Values from experiment

Experiment gives RbIO3 (E2_1 (perovskite type), listed as cubic) a unit cell of a = 4.53 Å.

Experiments find that CuErPbS3 (orthorhombic) has a unit cell of a = 10.26 Å, b = 3.9 Å, c = 12.86 Å.

Experiment gives Sm1.30Sr1.70Cu2O5.65 (orthorhombic) a unit cell of a = 3.746 Å, b = 11.416 Å, c = 20.068 Å.

Experiments find that Au2MnAl (Pm-3m, powder, CsCl type, quenched, no superlattice lines, 296 K) has a unit cell of a = 3.179 Å.

Experiment gives ZrSi (FeB type) a unit cell of a = 6.995 Å, b = 3.786 Å, c = 5.296 Å.

Experiment gives Na5Ti3F14 (P4/mnc, chiolite type) a unit cell of a = 7.497 Å, c = 10.287 Å.

Experiment gives Cu3YS3 (P-3, trigonal) a unit cell of a = 3.89 Å.

Experiment gives B (tetragonal, graphitic) a unit cell of a = 8.57 Å.

Experiments find that Fe0.5Ni0.5Sb3 (skutterudite) has a unit cell of a = 9.09 Å.

Experiment gives CuInSiSe4 (tetragonal) a unit cell of c = 11.51 Å.

Experiments find that ThB6 (cubic) has a unit cell of a = 4.112 Å.

Experiments find that SrEr2S4 (I-43d, powder, Th3P4 type) has a unit cell of a = 8.457 Å.

Experiments find that CsCNO (tetragonal, KN3 type) has a unit cell of a = 6.71 Å, c = 8.04 Å.

Experiments find that K2Mn(SO4)2(H2O)4 (leonite type) has a unit cell of c = 9.98 Å.

Experiments find that Fe3Si (Fm-3m, D0_3) has a unit cell of a = 5.644 Å.

Experiments find that Ni (powder, in reaction product mixture) has a unit cell of a = 3.526 Å.